Measurements on Fe0.82Mg1.18SiO4 (olivine, 1073 K) yield a volume thermal expansion coefficient of 35 10⁻⁶/K.
Measurements on KI (Fm-3m, NaCl type, 303 to 348 K) yield a volume thermal expansion coefficient of 135 10⁻⁶/K.
By experiment, one obtains for AsI3 (R-3, D0_5, trigonal, 78 to 352 K) a volume thermal expansion coefficient of 170 10⁻⁶/K.
Measurements on SnBr4 (78 to 194 K) yield a volume thermal expansion coefficient of 300 10⁻⁶/K.
By experiment, one obtains for Hg2Cl2 (293 to 423 K) a volume thermal expansion coefficient of 103 10⁻⁶/K.
Measurements on KCl (600 K) yield a volume thermal expansion coefficient of 135.3 10⁻⁶/K.
By experiment, one obtains for CaF2 a volume thermal expansion coefficient of 54 10⁻⁶/K.
By experiment, one obtains for Ag1.5Cu0.5Se (Fm-3m, fcc, 523 to 573 K) a volume thermal expansion coefficient of 113.97 10⁻⁶/K.
Measurements on FeO (Fm-3m, wüstite, 293 to 873 K) yield a volume thermal expansion coefficient of 33.9 10⁻⁶/K.
Measurements on Pt0.9Ir0.1 (293 K) yield a volume thermal expansion coefficient of 26 10⁻⁶/K.
By experiment, one obtains for GaPO4 (C2221, powder, low-cristobalite) a volume thermal expansion coefficient of 62.2 10⁻⁶/K.
By experiment, one obtains for LiF (298 K) a volume thermal expansion coefficient of 103 10⁻⁶/K.